Laboratory data

formula	hyperfine field (lab-measured) [kOe]
Fe0.85Al0.15 (distribution of fields, for Fe)	300
Fe0.918C0.082 (martensite, Fe with first-nearest-neighbour C, unaged martensite, for Fe)	280
FeBe2 (P63/mmc, MgZn2 type, for Fe, 298 K)	192
Fe2O3 (hematite, natural impurity phase in unmilled quartz, for Fe)	515.7
CaFeO3 (perovskite, high-spin Fe3+ site, for Fe, 4.2 K)	416
NiO (at 61Ni, for Ni, 80 K)	96
Fe0.955C0.045 (martensite, Fe without nn or nnn C, for Fe, 298 K)	355
Y2Co14B (site 8j1, for Co, 4.2 K)	120.7
FeOOH (β, for Fe, 80 K)	445
EuH1.90 (for Eu, 4.2 K)	274
TmFeO3 (distorted perovskite, extrapolated to 0 K, for Fe, 0 K)	545
Fe2O3 (R-3c, polycrystal, hematite, for Fe, 298 K)	521